Experiments find that PtBr2 (298.15 K) has a heat capacity of 75.8 J/(mol K).

Experiment gives Au (273 K) a heat capacity of 24.7 J/(mol K).

Experiments find that Fe0.879Si0.121 (6.5 wt% Si, 304 K) has a heat capacity of 28.1 J/(mol K).

Experiment gives Fe2O3 (R-3c, hematite, 298.15 K) a heat capacity of 103.76 J/(mol K).

Experiments find that AgIO3 (298 K) has a heat capacity of 102.9 J/(mol K).

Experiment gives PbO (mean over range, 273 to 373 K) a heat capacity of 49.2 J/(mol K).

Experiments find that W (298 K) has a heat capacity of 24.23 J/(mol K).

Experiment gives SrCO3 (strontianite, 298 K) a heat capacity of 81.59 J/(mol K).

Experiment gives CaSO4(H2O)2 (gypsum, mean over 0 to 100 C, 273 to 373 K) a heat capacity of 187 J/(mol K).

Experiments find that LiF (Fm-3m, NaCl type, 298 K) has a heat capacity of 42.01 J/(mol K).

Experiment gives Fe (99.97% pure, 293 K) a heat capacity of 25.12 J/(mol K).

Experiments find that Y (298 K) has a heat capacity of 27 J/(mol K).